Values from experiment

- LaCuOSe: optical gap (experimental) 2.82 eV
- SiN1.1H0.66 (amorphous, film, hydrogenated PECVD film, 24.0 at.% H, Tauc plot, 298 K): optical gap (experimental) 3.8 eV
- ZnO (film, direct, Tauc plot): optical gap (experimental) 3.26 eV
- CuGaS2 (film, chalcopyrite, UV-vis-NIR absorption): optical gap (experimental) 2.49 eV
- WSe2 (monolayer, A exciton energy, spectroscopic ellipsometry): optical gap (experimental) 1.72 eV
- Cu3BiS3 (film, direct allowed, chemically deposited, annealed at 573 K, Tauc plot): optical gap (experimental) 1.72 eV
- Ba0.7Sr0.3SnO3 (cubic perovskite, UV-Vis spectroscopy): optical gap (experimental) 3.1 eV
- SnO2 (film, approximate value): optical gap (experimental) 3.5 eV
- SrNbO2N (powder, perovskite, approximate value): optical gap (experimental) 1.8 eV
- Mg0.14Zn0.86O (P63mc, film, wurtzite, transmittance Tauc plot): optical gap (experimental) 3.64 eV
- ZnO (film, epitaxial film, transmission and reflection): optical gap (experimental) 3.28 eV
- TiO2 (I41/amd, anatase, approximate value): optical gap (experimental) 3.2 eV